According to lab measurements, Zr2SnC (P63/mmc, theoretical density from lattice parameters) has a density of 7.2 g/cm³.

According to lab measurements, SnO2 (P42/mnm, cassiterite, from specific gravity) has a density of 6.99 g/cm³.

In the laboratory, Al2(PO4)(VO4)(H2O)6 (P2/m, metaschoderite, calculated from X-ray cell) shows a density of 1.61 g/cm³.

In the laboratory, FeAsO4(H2O)2 (scorodite, natural mineral, specific gravity) shows a density of 3.28 g/cm³.

In the laboratory, Ir (given as specific gravity, 293 K) shows a density of 22.42 g/cm³.

According to lab measurements, GdBa2SbO6 (Fm-3m) has a density of 7.054 g/cm³.

In the laboratory, SiO2 (β-quartz (low-temperature form), at the low-high quartz transition, 846 K) shows a density of 2.554 g/cm³.

In the laboratory, RbN3 shows a density of 2.79 g/cm³.

In the laboratory, LaI3 (orthorhombic) shows a density of 5.63 g/cm³.

According to lab measurements, MnHAsO4(H2O) (P21/c, krautite, calculated from X-ray cell) has a density of 3.274 g/cm³.

According to lab measurements, Ca3Fe2(SiO4)3 (Ia-3d, andradite (garnet)) has a density of 3.83 g/cm³.

In the laboratory, AgHgSI (low-temperature modification, orthorhombic, X-ray density) shows a density of 6.68 g/cm³.

According to lab measurements, Ca(NO3)2(H2O)4 has a density of 1.86 g/cm³.

In the laboratory, Tl4P2O7 (monoclinic, 293 K) shows a density of 6.786 g/cm³.

According to lab measurements, MnF2 has a density of 3.98 g/cm³.

In the laboratory, Fe2TiO4 (Fd-3m, ulvöspinel, inverse spinel, X-ray density, 298 K) shows a density of 4.777 g/cm³.